In the laboratory, LiF (1 kHz to 10 GHz, 298 K) shows a static permittivity of 9.1. In the laboratory, PbCO3 shows a static permittivity of 18.58.